- Pb(Mg0.3333Nb0.6667)0.67Ti0.33O3 (small signal, poled): piezoelectric coefficient d31 (experimental) -1335 pC/N
- PbTiO3 (298 K): piezoelectric coefficient d31 (experimental) -4.2 pC/N
- Pb(Zn0.3067Nb0.6133Ti0.08)O3 (poled along [001], 298 K): piezoelectric coefficient d31 (experimental) -1400 pC/N
- BaTiO3 (tetragonal perovskite, single-domain, 298 K): piezoelectric coefficient d31 (experimental) -38 pC/N
- ZnO (hexagonal (6mm)): piezoelectric coefficient d31 (experimental) -5.43 pC/N
- Pb(Zn0.33333Nb0.66667)0.955Ti0.045O3 (298 K): piezoelectric coefficient d31 (experimental) -970 pC/N
- Pb0.75Ca0.25TiO3 (ceramic, poled, 298 K): piezoelectric coefficient d31 (experimental) -0.364 pC/N
- BaTiO3 (ceramic, 243 K): piezoelectric coefficient d31 (experimental) -60 pC/N
- BaTiO3 (P4mm, tetragonal, [111]-poled engineered domains, 20 um domain size, along [111]): piezoelectric coefficient d31 (experimental) -102.7 pC/N